Reported measurements

## CdS (P63mc, wurtzite, in the basal plane)
Lab-measured results
static permittivity: 9.02

## BeO (at 1 GHz)
Lab-measured results
static permittivity: 6.7

## LiTaO3 (at 100 kHz, 298 K)
Lab-measured results
static permittivity: 54

## BeO (ceramic, 97% BeO)
Lab-measured results
static permittivity: 6.9

## LiNbO3 (small AC field, along c, 298 K)
Lab-measured results
static permittivity: 30

## NaCl (at 1592 Hz, along [111], 300 K)
Lab-measured results
static permittivity: 5.909

## PrBa2HfO5.5 (Fm-3m, at 1 MHz)
Lab-measured results
static permittivity: 24.5

## Si3N4 (amorphous, low-frequency)
Lab-measured results
static permittivity: 7

## MgWO4 (component eps22, 5-500 kHz, 298 K)
Lab-measured results
static permittivity: 18

## NaNO2 (at 0.5 MHz, along b, 298 K)
Lab-measured results
static permittivity: 6.4

## Al2O3 (ceramic, 99.6% Al2O3 substrate, at 1 kHz)
Lab-measured results
static permittivity: 9.9

## S (298 K)
Lab-measured results
static permittivity: 4

## BaTi0.92Ga0.08O3 (ceramic, at 4.2 GHz, oxygen deficient)
Lab-measured results
static permittivity: 83.7

## Sr1.6Ca0.4TiO4 (ceramic, microwave frequency)
Lab-measured results
static permittivity: 39

## La6ZnTi4O18 (ceramic, microwave frequency)
Lab-measured results
static permittivity: 40.8

## Ba0.8Sr0.2TiO3 (ceramic, at 1 MHz, sol-gel powder pellet sintered at 1200 C for 0.5 h, 298 K)
Lab-measured results
static permittivity: 948

## Bi4Ti3O12 (film, single-crystal film on Pt (001), RF sputtered)
Lab-measured results
static permittivity: 120

## Al2SiO4F2 (topaz, at 75 cm wavelength, along a)
Lab-measured results
static permittivity: 6.65

## BaTiO3 (at 3 GHz, lossy (imaginary part 180), 299 K)
Lab-measured results
static permittivity: 600

## CaTiO3 (298 K)
Lab-measured results
static permittivity: 165

## SrTiO3 (film, at 1 GHz, undoped, epitaxial on LaAlO3)
Lab-measured results
static permittivity: 215

## Mg0.95Zn0.05TiO3 (ceramic, sintered at 1300 C)
Lab-measured results
static permittivity: 17.1

## LiNbO3 (R3c, congruent composition, constant strain (clamped), along c)
Lab-measured results
static permittivity: 29

## Sr6Ce2Pb3Ti12O36 (ceramic, at 1.7 GHz)
Lab-measured results
static permittivity: 430